Reported measurements

| formula | Schottky barrier for electrons [eV], experimental |
|---|---|
| Ge (n-type; average where reported values spread, with Al, 300 K) | 0.48 |
| Si (n-type, ~0.5 ohm cm, with Cu) | 0.75 |
| SiC (P63mc, 6H, n-type, annealed 600 C 30 min, Au/Ta-Si-N overlayers, ideality 1.18, with TaSi2) | 0.62 |
| SiC (P63mc, 5e+15 carriers per cm³, 4H, n-type epitaxial layer, Schottky diode, with Mo) | 1.1 |
| SiC (P63mc, (0001) face, 6H, n-type, interface formed at 400 C, with Cu) | 1.2 |
| GaAs (with Al) | 0.85 |
| GaAs ((100) face, n-type, clean surface, with Cr) | 0.81 |
| ZnO (nonpolar face, vacuum-cleaved, with Pd) | 0.68 |